Experimental results

Researchers measured InGaZn3O6 (amorphous, film, nominal target composition, film Zn content differs, Tauc plot, 298 K) and found that its optical gap is 2.95 eV.